Reported measurements

[measured] Y2O2Bi (polycrystal, onset, nominal O content 1.6 per formula, excess O incorporated): superconducting temperature = 2.04 K
[measured] (Ni0.33Zr0.67)0.85Cu0.15 (amorphous): superconducting temperature = 1.87 K